Values from experiment

| composition | Debye temperature [K], measured |
|---|---|
| Mn0.56V0.42O (Fm-3m, NaCl type, defective oxygen sublattice) | 326 |
| Al2O3 | 980 |
| Co (P63/mmc, hcp) | 390 |
| Co (fitted from about one third of Debye temperature up to it, resistivity) | 401 |
| NaCl (at T about half the Debye temperature, calorimetric) | 280 |
| Mg (P63/mmc) | 410 |
| NaCl (Fm-3m, NaCl structure, low-temperature limit, calorimetric, 0 K) | 320.6 |
| CaF2 (from liquid-helium-range heat capacity, calorimetric) | 510 |
| Fe0.92O (Fm-3m, rock salt, Hill average from single-crystal constants, elastic, 298 K) | 440.8 |
| V | 380 |
| Ba (Debye fit near T/theta = 0.3, calorimetric) | 110 |
| Fe (calorimetric) | 430 |
| Gd (Debye fit where heat capacity is half the Dulong-Petit value, calorimetric) | 152 |
| Bi (average over temperature range of specific-heat data, calorimetric) | 111 |
| Be (hexagonal, mean characteristic temperature) | 1000 |
| Cd (polycrystal, from polycrystalline elastic constants, isotropic averaging, elastic) | 168 |
| Sm3Ga5O12 (Ia-3d, garnet, cubic, Hill average of single-crystal constants, elastic, 293 K) | 510.5 |
| Xe (solid) | 60 |
| Nd2S3 (α, Debye fit to data above 150 K, calorimetric) | 387 |
| LiF (Fm-3m, NaCl structure, near 0 K, calorimetric, 0 K) | 737 |
| Hf (from specific heat at T near half the Debye temperature, calorimetric) | 195 |
| Ni (Fm-3m, fcc) | 400 |
| Rh (from data between half the Debye temperature and the Debye temperature, calorimetric) | 350 |
| BaF2 (Fm-3m, fluorite, from room-temperature elastic constants, elastic, 298 K) | 280.8 |
| W (cubic, elastic, 0 K) | 384.39 |
| YbB6 | 265 |
| As (from heat capacity near T = half theta, calorimetric) | 275 |
| LaTe (Fm-3m, NaCl type, from specific heat at helium temperatures, calorimetric) | 175 |
| ZrC (per gram-atom basis, average or preferred value, elastic) | 700 |
| LuAl2 (Fd-3m, MgCu2 type, from Bloch-Grüneisen fit to resistivity, resistivity) | 269 |
| Tl2Ba2Ca2Cu3O10 (Tl-2223, low-temperature limit, calorimetric) | 270 |
| KCl (elastic) | 246 |